Measured properties

C (Fd-3m, diamond, 298 K) | experimental | thermal conductivity 900 W/(m K)
PbS (p-type, 1.7e18 cm-3 at 300 K, 80 K) | experimental | thermal conductivity 8 W/(m K)
Bi2Te3 (p-type, 298 K) | experimental | thermal conductivity 0.963 W/(m K)
UO2 (uraninite, cubic, 1273 K) | experimental | thermal conductivity 3.4 W/(m K)
SiO2 (amorphous, fused silica, 600 K) | experimental | thermal conductivity 1.75 W/(m K)
Al2O3 (ceramic, 573 K) | experimental | thermal conductivity 12.6 W/(m K)
Mg0.78Fe0.22SiO3 (bronzite, natural, 298 K) | experimental | thermal conductivity 4.16 W/(m K)
Bi2Sr2CaCu2O8 (along c, 300 K) | experimental | thermal conductivity 0.8 W/(m K)
Ni0.78Cr0.22 (approximate value, 573 K) | experimental | thermal conductivity 17 W/(m K)
Cd (at either 0 C or 20 C, in the basal plane, 273 to 293 K) | experimental | thermal conductivity 105 W/(m K)
Mg (99.8% purity, 298 K) | experimental | thermal conductivity 154 W/(m K)
La(Fe0.88Si0.12)13H1.0 (298 K) | experimental | thermal conductivity 9.8 W/(m K)
AgCl (300 K) | experimental | thermal conductivity 1.12 W/(m K)
Zn (500 K) | experimental | thermal conductivity 107 W/(m K)
Ba5.19Nd8.54Ti18O54 (ceramic, tungsten bronze, 1000 K) | experimental | thermal conductivity 1.45 W/(m K)
Al0.9663Mg0.0337 (at solidus, along solidification direction, 882 K) | experimental | thermal conductivity 178 W/(m K)